Laboratory data

Sn (white, 293.15 K) by measurement -> density 7.304 g/cm³
Mn (α, 293 K) by measurement -> density 7.42 g/cm³